Measurements on Ta (Im-3m, bcc, 841 K) yield a thermal conductivity of 67.99 W/(m K). By experiment, one obtains for NbB (Cmcm, δ, CrB type) a thermal conductivity of 15.6 W/(m K). By experiment, one obtains for Cu0.581Ni0.419 (293 K) a thermal conductivity of 22.5 W/(m K). By experiment, one obtains for Ce (300 K) a thermal conductivity of 11.4 W/(m K). By experiment, one obtains for Al2O3 (ceramic) a thermal conductivity of 28.1 W/(m K). By experiment, one obtains for Al2O3 (ceramic, corrected to zero porosity, 373 K) a thermal conductivity of 30.24 W/(m K). By experiment, one obtains for Y3Al5O12 (Nd-doped, 298 K) a thermal conductivity of 10.7 W/(m K). Measurements on Pt (fcc, 273 K) yield a thermal conductivity of 69 W/(m K). By experiment, one obtains for SiO2 (amorphous, film, low-pressure CVD, density 2000 kg/m3, 298 K) a thermal conductivity of 0.99 W/(m K). Measurements on Si3N4 (ceramic, sintered 1900 °C 3 h, Y2O3 + MgO additives, 298 K) yield a thermal conductivity of 87 W/(m K). By experiment, one obtains for CrN a thermal conductivity of 8.8 W/(m K). By experiment, one obtains for KBr (cubic, 500 K) a thermal conductivity of 2.4 W/(m K). By experiment, one obtains for SrB6 (ceramic, pressed and sintered, 298 K) a thermal conductivity of 26 W/(m K). Measurements on Sb2Te3 (bulk) yield a thermal conductivity of 1.3 W/(m K). By experiment, one obtains for Ni (373 K) a thermal conductivity of 82.6 W/(m K). By experiment, one obtains for SiO2 (quartz, approximate value for rock-forming mineral) a thermal conductivity of 7.1 W/(m K). By experiment, one obtains for Al6Si2O13 (ceramic, mullite, corrected to zero porosity, 373 K) a thermal conductivity of 6.11 W/(m K). By experiment, one obtains for Cd (300 K) a thermal conductivity of 96.8 W/(m K). By experiment, one obtains for CaMg(CO3)2 (dolomite, in the basal plane, 298 K) a thermal conductivity of 4.7 W/(m K). Measurements on BN (ceramic, perpendicular to hot-pressing direction, 773 K) yield a thermal conductivity of 28 W/(m K). By experiment, one obtains for Bi2Te2.7Se0.3 (polycrystal, n-type, lattice part, fine-grained, ball-milled and hot-pressed) a thermal conductivity of 0.7 W/(m K). By experiment, one obtains for C (graphite, 1273 K) a thermal conductivity of 63.8 W/(m K). By experiment, one obtains for Cu (473 K) a thermal conductivity of 381 W/(m K). By experiment, one obtains for Yb2Si2O7 (bulk material, 1273 K) a thermal conductivity of 2.1 W/(m K). By experiment, one obtains for Al2O3 (sapphire) a thermal conductivity of 27.5 W/(m K). By experiment, one obtains for Dy (100 K) a thermal conductivity of 10 W/(m K). By experiment, one obtains for SiO2 (quartz) a thermal conductivity of 7 W/(m K). By experiment, one obtains for H2O (ice, 273 K) a thermal conductivity of 2.1 W/(m K). Measurements on Bi2Te3 (p-type, doped, perpendicular to cleavage plane, along c) yield a thermal conductivity of 0.8 W/(m K). Measurements on Os (smoothed fit to data, 250 K) yield a thermal conductivity of 87.702 W/(m K). Measurements on Ag0.80Au0.20 (298 K) yield a thermal conductivity of 99.2 W/(m K). By experiment, one obtains for Cd (highest-purity specimen, 100 K) a thermal conductivity of 110 W/(m K).